Values from experiment

formula & method & isomer shift [mm/s] \\
\hline
TeI (polycrystal, α, terminal iodine site, relative to ZnTe, for I, 4.2 K) & experiment & 0.84 \\
SrFe3Cr9O19 (2b site, relative to Rh, paramagnetic, for Fe, 467 K) & experiment & 0.03 \\
Mg0.95Fe0.05SiO3 (perovskite, against Fe metal; 12-coordinated Fe2+; quenched from 25 GPa, for Fe, 298 K) & experiment & 1.12 \\
FeN0.102 (austenite (fcc), vs α-Fe at RT; Fe with 2 N in first shell, m in second; ordered-structure fit, for Fe) & experiment & 0.29 \\
FeGe (P6/mmm, hexagonal B35 (CoSn type), relative to iron, for Fe, 298 K) & experiment & 0.29 \\
YSr2Cu2.6Fe0.4O7 (relative to alpha-Fe; doublet I, square-planar Cu(1) site; oxygen content nominal, for Fe, 298 K) & experiment & 0.18 \\
EuSO4 (against Eu3+ in samarium oxide, Eu-151 21.6 keV, for Eu) & experiment & -14.5 \\
Fe0.632Ni0.343C0.025 (against alpha-Fe, high-field components, for Fe) & experiment & 0.055 \\
Fe5(PO3OH)2(PO4)2(H2O)4 (powder, hureaulite, Fe(3) site, relative to Fe metal at room temperature, for Fe, 295 K) & experiment & 1.243 \\
FeF3 (relative to stainless steel, for Fe, 300 K) & experiment & 0.58 \\
SnO2 (P42/mnm, powder, rutile, relative to CaSnO3 at 300 K, for Sn, 76 K) & experiment & 0.024 \\
RbSbCl6 (relative to 121Sb in SnO2, for Sb, 80 K) & experiment & -2.3 \\
Fe0.748Al0.252 (DO3, mean, relative to alpha-Fe, ordered alloy, for Fe) & experiment & 0.147 \\
Ba0.3Nd0.7CoO3 (pseudocubic, high-energy line, 57Co-doped sample as source, against 310 stainless steel, for Fe, 575 K) & experiment & 0.2 \\
Dy2(SO4)3(H2O)8 (against Dy metal, for Dy) & experiment & -3.51 \\
TbCo2Fe2B (2c site, relative to alpha-Fe, for Fe, 85 K) & experiment & -0.007 \\
Mg1.678Fe0.273Mn0.016Ca0.021Ti0.001Cr0.018Si1.982Al0.012O6 (orthopyroxene, relative to alpha iron, Fe2+ at M2 site, for Fe, 300 K) & experiment & 1.14 \\
TeI4 (relative to I-125 in Cu source, for Te) & experiment & 1 \\
I2 (129I, relative to ZnTe at 77 K, for I, 77 K) & experiment & 1.019 \\
SnO (orthorhombic, relative to SnO2, for Sn) & experiment & 2.7 \\
Al2Si2O5(OH)4 (kaolinite, relative to Fe metal; dilute Fe3+ impurity, typical value, for Fe, 298 K) & experiment & 0.36 \\
Fe2O3 (powder, haematite, against alpha-Fe; minority phase in mixture, for Fe, 295 K) & experiment & 0.39 \\
FeCl3 (against metallic iron, for Fe, 298 K) & experiment & 0.436 \\
Cs3Fe2Cl9 (β, relative to metallic iron, for Fe, 20 K) & experiment & 0.37 \\